Values from experiment

Measurements on Sn (α (gray), 293 K) yield a density of 5.77 g/cm³.

Measurements on NH4Br (B2) yield a density of 2.431 g/cm³.

By experiment, one obtains for La4Ge3S12 (rhombohedral, hexagonal axes, calculated from X-ray cell) a density of 4.36 g/cm³.

By experiment, one obtains for MoO2 (monoclinic) a density of 6.34 g/cm³.

Measurements on Sr2SnS5 (orthorhombic) yield a density of 4 g/cm³.

By experiment, one obtains for CdYb4S7 (C2/m, monoclinic) a density of 6.49 g/cm³.

Measurements on Ca3(BO3)2 (R-3c, calculated from X-ray cell) yield a density of 3.096 g/cm³.

Measurements on Ti2AlN (hexagonal H phase, calculated from lattice parameters, 298 K) yield a density of 4.31 g/cm³.

By experiment, one obtains for BaCl2 (printed as specific gravity, 297 K) a density of 3.86 g/cm³.

Measurements on TiBe3 yield a density of 3.008 g/cm³.

Measurements on Na3VO4 (cubic) yield a density of 2.722 g/cm³.

By experiment, one obtains for PbSO4 (anglesite, printed as specific gravity) a density of 6.3 g/cm³.

Measurements on FeAsS (arsenopyrite) yield a density of 6.162 g/cm³.

By experiment, one obtains for Al a density of 2.734 g/cm³.

By experiment, one obtains for TbB4 (tetragonal) a density of 6.5 g/cm³.

By experiment, one obtains for Rb3Mn2Cl7 (I4/mmm, Sr3Ti2O7 type) a density of 3.06 g/cm³.